Laboratory data

Q: What Vickers hardness has been measured for Ta (polycrystal, arc-melted, as cast, 1473 K)?
A: 21 kgf/mm².

Task: give the experimental result for Co0.933Zr0.067 (amorphous, film, sputtered, 10 wt% Zr).
Answer: Vickers hardness 650 kgf/mm²

Q: What Vickers hardness has been measured for Al2O3 (R-3c, corundum)?
A: 1370 kgf/mm².

Task: give the experimental result for Mo2B (film, boride layer grown by boriding the metal).
Answer: Vickers hardness 1660 kgf/mm²

Q: What Vickers hardness has been measured for TiAl3?
A: 450 kgf/mm².

Task: give the experimental result for HgTe (coloradoite, 30 g load, mean of natural mineral grains).
Answer: Vickers hardness 31 kgf/mm²

Task: give the experimental result for Sc (P63/mmc, (1010) face, α, close-packed hexagonal).
Answer: Vickers hardness 36 kgf/mm²

Task: give the experimental result for V2O3 (R-3c, corundum).
Answer: Vickers hardness 1850 kgf/mm²

Task: give the experimental result for Mo0.185Ta0.815 (186 K).
Answer: Vickers hardness 359 kgf/mm²

Task: give the experimental result for AlN (P63mc, ceramic, wurtzite, high-pressure sintered, approximate value).
Answer: Vickers hardness 1700 kgf/mm²

Q: What Vickers hardness has been measured for Al2O3 (ceramic, approximate, sintered)?
A: 2500 kgf/mm².

Q: What Vickers hardness has been measured for TiSi2 (HV 0.10 (0.1 kgf load))?
A: 950 kgf/mm².

Task: give the experimental result for Ni0.801W0.199 (film, nanocrystalline, as electrodeposited, brittle, 298 K).
Answer: Vickers hardness 650 kgf/mm²

Q: What Vickers hardness has been measured for Pb (film, electrodeposited, 2 g load)?
A: 6 kgf/mm².

Task: give the experimental result for CoCrFeNi.
Answer: Vickers hardness 100 kgf/mm²

Q: What Vickers hardness has been measured for ZrB2 (HV0.2, 0.2 kgf load)?
A: 2200 kgf/mm².